Values from experiment

In the laboratory, KCl (300 K) shows a volume thermal expansion coefficient of 110 10⁻⁶/K.

In the laboratory, GdVO4 shows a volume thermal expansion coefficient of 23 10⁻⁶/K.

According to lab measurements, MgAl2O4 (spinel) has a volume thermal expansion coefficient of 28 10⁻⁶/K.

In the laboratory, Ta (293 K) shows a volume thermal expansion coefficient of 19 10⁻⁶/K.

In the laboratory, KAlSi3O8 (K-feldspar) shows a volume thermal expansion coefficient of 19 10⁻⁶/K.

In the laboratory, Fe2SiO4 (Pnma, olivine, 298 K) shows a volume thermal expansion coefficient of 26 10⁻⁶/K.

According to lab measurements, H2O (ice I, bulk measurement, smoothed, 220 K) has a volume thermal expansion coefficient of 125 10⁻⁶/K.

According to lab measurements, Mg (solid at the melting point) has a volume thermal expansion coefficient of 110 10⁻⁶/K.

In the laboratory, Sr0.5Hf2(PO4)3 (powder, NZP type, 298 to 1273 K) shows a volume thermal expansion coefficient of 5 10⁻⁶/K.

According to lab measurements, AlCl3 (90 to 195 K) has a volume thermal expansion coefficient of 60 10⁻⁶/K.

In the laboratory, Mg2SiO4 (Fd-3m, ringwoodite, 293 to 973 K) shows a volume thermal expansion coefficient of 31 10⁻⁶/K.

In the laboratory, Na (293 K) shows a volume thermal expansion coefficient of 213 10⁻⁶/K.

According to lab measurements, Co (293 K) has a volume thermal expansion coefficient of 37 10⁻⁶/K.

According to lab measurements, Cu has a volume thermal expansion coefficient of 51 10⁻⁶/K.

According to lab measurements, MgAl2O4 (spinel, 293 to 673 K) has a volume thermal expansion coefficient of 24 10⁻⁶/K.

According to lab measurements, Ni2SiO4 (Pnma, liebenbergite (olivine), 298 to 1173 K) has a volume thermal expansion coefficient of 34 10⁻⁶/K.

According to lab measurements, MoO3 (mean over range, 195 to 294 K) has a volume thermal expansion coefficient of 70 10⁻⁶/K.

According to lab measurements, AgCl has a volume thermal expansion coefficient of 99 10⁻⁶/K.

In the laboratory, Ca0.015Mg0.305Fe0.68SiO3 (ferrohypersthene, 293 to 1123 K) shows a volume thermal expansion coefficient of 44 10⁻⁶/K.

According to lab measurements, Al (300 K) has a volume thermal expansion coefficient of 71 10⁻⁶/K.

In the laboratory, GaPO4 (F-43m, high cristobalite, cubic, above transition at 605 C) shows a volume thermal expansion coefficient of 21 10⁻⁶/K.

In the laboratory, Au (160 K) shows a volume thermal expansion coefficient of 39 10⁻⁶/K.

In the laboratory, Mg2SiO4 (Pnma, forsterite, 500 K) shows a volume thermal expansion coefficient of 29 10⁻⁶/K.

In the laboratory, CaMgSi2O6 (diopside) shows a volume thermal expansion coefficient of 20 10⁻⁶/K.